- Mg (298 K): density (measured) 1730 kg/m³
- Bi12GeO20 (cubic): density (measured) 9230 kg/m³
- Cu (99.95% purity): density (measured) 8940 kg/m³
- Cu0.581Ni0.419 (293.15 K): density (measured) 8800 kg/m³
- Al (600 K): density (measured) 2640 kg/m³
- SiC (ceramic, representative engineering ceramic): density (measured) 3200 kg/m³
- CoBr2(H2O)6 (298 K): density (measured) 2460 kg/m³
- Mo2B5 (R-3m, Mo2B5 type): density (measured) 7480 kg/m³